{"formula": "FeSe0.5Te0.5 (film, onset, epitaxial film on oxide substrate)", "source": "experimental", "superconducting temperature [K]": 17}
{"formula": "HgBa2CaCu2O6 (film, Hg-1212, zero resistance, c-axis film on SrTiO3)", "source": "experimental", "superconducting temperature [K]": 125.2}
{"formula": "Ta5Mo5W35Re35Ru20 (P42/mnm, σ)", "source": "experimental", "superconducting temperature [K]": 4.78}
{"formula": "YbBa2Cu3O7 (orthorhombic, maximum reported Tc)", "source": "experimental", "superconducting temperature [K]": 89}
{"formula": "La1.88Sr0.12CuO4 (zero field)", "source": "experimental", "superconducting temperature [K]": 34}
{"formula": "Mo6PrSe8 (hR15 (Mo6PbS8 type))", "source": "experimental", "superconducting temperature [K]": 9.2}
{"formula": "VMo6S8 (Chevrel phase)", "source": "experimental", "superconducting temperature [K]": 8.2}
{"formula": "Ca5C60", "source": "experimental", "superconducting temperature [K]": 8.4}
{"formula": "Nb0.9967N0.0033 (0.33 at.% N in Nb)", "source": "experimental", "superconducting temperature [K]": 9.12}
{"formula": "CeCu2.2Si2 (I4/mmm, ThCr2Si2 type, Cu-rich nominal composition)", "source": "experimental", "superconducting temperature [K]": 0.68}
{"formula": "C4KTl1.5 (stage 1 graphite intercalation compound)", "source": "experimental", "superconducting temperature [K]": 2.56}
{"formula": "PdSb", "source": "experimental", "superconducting temperature [K]": 1.25}